Measured properties

Task: give the experimental result for SrTiO3 (donor-doped n-type, approximate).
Answer: electron mobility 6 cm²/(V s)

Q: What electron mobility has been measured for AlSb (near-intrinsic impurity level, 500 K)?
A: 50 cm²/(V s).

Q: What electron mobility has been measured for SiC (6H, donor density 1e16 cm-3, along c, 300 K)?
A: 60 cm²/(V s).

Task: give the experimental result for Ge (Fd-3m, diamond, maximum value, 300 K).
Answer: electron mobility 3800 cm²/(V s)

Task: give the experimental result for InP (F-43m, zincblende).
Answer: electron mobility 6500 cm²/(V s)

Task: give the experimental result for Hg0.8Cd0.2Te (2e+15 carriers per cm³, n-type, high-mobility sample, x approximately 0.2, Hall, 4.2 K).
Answer: electron mobility 300000 cm²/(V s)

Q: What electron mobility has been measured for InSb (purest material available, 300 K)?
A: 78000 cm²/(V s).

Q: What electron mobility has been measured for ZnS (F-43m, zincblende)?
A: 107 cm²/(V s).

Task: give the experimental result for GaAs0.975Sb0.025 (film, vapour-grown epitaxial single crystal, 4.5e16 electrons/cm3 at 300 K, 77 K).
Answer: electron mobility 5550 cm²/(V s)

Task: give the experimental result for GaInO3 (film, 1.9e+20 carriers per cm³, degenerate n-type).
Answer: electron mobility 19 cm²/(V s)

Task: give the experimental result for Ge (very pure, drift, 290 K).
Answer: electron mobility 3900 cm²/(V s)

Q: What electron mobility has been measured for InAs (F-43m, sphalerite)?
A: 22600 cm²/(V s).

Q: What electron mobility has been measured for AlAs (F-43m, zincblende, 300 K)?
A: 200 cm²/(V s).

Q: What electron mobility has been measured for Cd2SnO4 (Fd-3m, film, 8.9e+20 carriers per cm³, spinel, n-type, sputtered, annealed in argon near CdS)?
A: 54.5 cm²/(V s).

Q: What electron mobility has been measured for ZnSb (Pbca, orthorhombic, 100 K)?
A: 800 cm²/(V s).

Q: What electron mobility has been measured for BP (purest material, drift, 300 K)?
A: 120 cm²/(V s).